formula & method & optical gap [eV] \\
\hline
CdS (film, hexagonal, chemical bath film, Cu-coated, annealed in air at 250 C, Cu-doped, transmittance derivative) & experiment & 2.6 \\